By experiment, one obtains for Cu (3p, for Cu) a core-level binding energy of 75.13 eV. Measurements on Re (5s, for Re) yield a core-level binding energy of 82.8 eV. By experiment, one obtains for P2O5 (O 1s, average of database entries, for O) a core-level binding energy of 533.5 eV. Measurements on Ga (2p1/2, for Ga) yield a core-level binding energy of 1143.6 eV. By experiment, one obtains for Na2Al2O4 (2p, deconvoluted from alumina peak, for Al) a core-level binding energy of 73.2 eV. Measurements on Tl (4f7/2, for Tl) yield a core-level binding energy of 118 eV. Measurements on Sb (3s, for Sb) yield a core-level binding energy of 944 eV. Measurements on Zr(HPO4)2(H2O) (α, O 1s, anhydrous oxygen component, for O) yield a core-level binding energy of 530.6 eV. Measurements on KI (powder, 2p3/2, relative to vacuum, charging-corrected with C 1s = 290.0 eV, for K) yield a core-level binding energy of 297.9 eV. By experiment, one obtains for Pt (Pt 4f7/2, for Pt) a core-level binding energy of 71.4 eV. By experiment, one obtains for GaN (Ga 3d, for Ga) a core-level binding energy of 19.54 eV. By experiment, one obtains for Pd0.246Ag0.754 (3d5/2, for Ag) a core-level binding energy of 367.7 eV.